Measured properties

compound & method & ferroelectric Curie temperature [K] \\
\hline
Li2Ge7O15 (α) & experiment & 284 \\
K0.95Li0.05Ta0.40Nb0.60O3 (heating run, unpoled) & experiment & 442 \\
Ba2.14Li0.71Nb2.5Ta2.5O15 (tungsten bronze) & experiment & 346 \\
CuCl2 (C2/m, spin-spiral induced ferroelectricity) & experiment & 24 \\
Ba0.98La0.01333TiO3 (ceramic) & experiment & 353 \\
KNbO3 (perovskite, cubic-tetragonal transition) & experiment & 710 \\
BaTiO3 (ceramic, perovskite) & experiment & 399 \\
BiFeO3 (R3c, rhombohedral perovskite, approximate) & experiment & 1100 \\
BiFeO3 (R3c, approximate, bulk) & experiment & 1100 \\
BiFeO3 (rhombohedrally distorted perovskite) & experiment & 1090 \\
Cd0.9Zn0.1Te & experiment & 390 \\
(NH4)2SO4 (first-order transition) & experiment & 223 \\
AlNb3O9 (ceramic) & experiment & 493 \\
Ba6Ti2Nb8O30 (P4bm) & experiment & 505 \\
BaTiO3 (P4mm, tetragonal perovskite, upper limit of tetragonal phase) & experiment & 395 \\
Pb(Fe0.5Nb0.5)O3 (powder, diffuse transition, absorption minimum on heating) & experiment & 398.1 \\
KNbO3 (cubic to tetragonal transition) & experiment & 693 \\
CsH2AsO4 & experiment & 146 \\
K2SeO4 (lock-in transition from incommensurate phase, first-order) & experiment & 93 \\
TbMnO3 (approximate, onset of spiral magnetic order) & experiment & 28 \\
AgNa(NO2)2 & experiment & 311.2 \\
Bi1.8La0.2NiMnO6 (film, inferred from film measurements) & experiment & 450 \\
SbSI (ceramic, c-axis aligned, Bridgman grown, possibly raised by impurities) & experiment & 331 \\
Bi4Ti3O12 (layered structure) & experiment & 948 \\
KH2PO4 (disordered to ordered transition) & experiment & 122 \\
PbBi2Ta2O9 & experiment & 703 \\
NH4HSO4 (upper Curie point; ferroelectric only between 154 K and 270 K) & experiment & 270 \\
Ba0.6Sr0.4TiO3 (ceramic, mechanochemically synthesized, diffuse transition, at 1 MHz) & experiment & 288 \\
BaTiO3 (film, 10 nm thick, -2.2% strained on SrTiO3 substrate) & experiment & 925 \\
LiCuVO4 (orthorhombic) & experiment & 2 \\
Sr2Nb2O7 & experiment & 1615 \\
LiNbO3 (2.0 mol% MgO-doped, stoichiometric) & experiment & 1486 \\